Laboratory data

Experiments find that Zr2.86(N0.88O0.12)4 (I-43d, cubic, Th3P4 type, third-order Birch-Murnaghan fit, 298 K) has a pressure derivative of the bulk modulus of 4.4.
Experiments find that CsCl (Pm-3m, CsCl structure, adiabatic, dB_S/dP, 298 K) has a pressure derivative of the bulk modulus of 5.76.
Experiments find that Zr (isothermal) has a pressure derivative of the bulk modulus of 3.1.
Experiments find that CsCl (Pm-3m) has a pressure derivative of the bulk modulus of 5.1.
Experiment gives Mo2C a pressure derivative of the bulk modulus of 6.2.
Experiments find that C (Fd-3m, diamond, 298 K) has a pressure derivative of the bulk modulus of 3.3.
Experiment gives CsBr a pressure derivative of the bulk modulus of 5.32.
Experiments find that Nb has a pressure derivative of the bulk modulus of 3.4.
Experiments find that K has a pressure derivative of the bulk modulus of 4.208.
Experiments find that InSb has a pressure derivative of the bulk modulus of 4.7.
Experiments find that GaN (P63mc, wurtzite) has a pressure derivative of the bulk modulus of 3.2.
Experiments find that NaF (6-coordinate) has a pressure derivative of the bulk modulus of 4.9.
Experiments find that SiO2 (P42/mnm, stishovite, 300 K) has a pressure derivative of the bulk modulus of 4.59.
Experiments find that Fe (Im-3m, α (bcc), 300 K) has a pressure derivative of the bulk modulus of 4.9.
Experiment gives RbCl a pressure derivative of the bulk modulus of 5.62.
Experiment gives MgO (298 K) a pressure derivative of the bulk modulus of 4.4.
Experiment gives FeTiO3 (ilmenite, uncertainty 4) a pressure derivative of the bulk modulus of 8.
Experiments find that FeO (6-coordinated) has a pressure derivative of the bulk modulus of 4.9.
Experiment gives LiF (isothermal) a pressure derivative of the bulk modulus of 4.7.
Experiment gives Au (296.5 K) a pressure derivative of the bulk modulus of 6.15.
Experiments find that CuZn (isothermal pressure derivative of adiabatic modulus, 298 K) has a pressure derivative of the bulk modulus of 3.24.
Experiments find that Rb has a pressure derivative of the bulk modulus of 3.9.
Experiments find that KCl (sylvite) has a pressure derivative of the bulk modulus of 5.
Experiments find that Ba has a pressure derivative of the bulk modulus of 2.76.
Experiment gives Li (isothermal, 298 K) a pressure derivative of the bulk modulus of 3.33.
Experiment gives SiO2 (α-quartz, isothermal, 298 K) a pressure derivative of the bulk modulus of 6.4.
Experiment gives ThSb (6-coordinated) a pressure derivative of the bulk modulus of 5.2.
Experiment gives ZnS (F-43m, sphalerite) a pressure derivative of the bulk modulus of 4.49.
Experiments find that Mg1.8Fe0.2SiO4 (Fd-3m, ringwoodite, hydrous, 0.93 wt% H2O, approximate composition Fo90; third-order Birch-Murnaghan fit) has a pressure derivative of the bulk modulus of 7.9.
Experiment gives LiCl a pressure derivative of the bulk modulus of 5.
Experiment gives LiBr (Fm-3m, NaCl structure, adiabatic, dB_S/dP, 298 K) a pressure derivative of the bulk modulus of 5.39.
Experiment gives UO2 a pressure derivative of the bulk modulus of 7.